composition, source, Néel temperature [K]
"EuTe (Fm-3m, rock salt, type II antiferromagnet)", measured, 9.8
Pr3Ni, measured, 2